Measured properties

## PbSe (Fm-3m, NaCl type (B1), for Pb-Se)
Experimental results
bond length: 3.1 Å

## AgI (for Ag-I)
Experimental results
bond length: 2.8 Å

## LiI (for Li-I)
Experimental results
bond length: 3 Å

## BaGe2 (I41/amd, alpha-ThSi2 type, high-pressure phase, for Ge-Ge)
Experimental results
bond length: 2.5 Å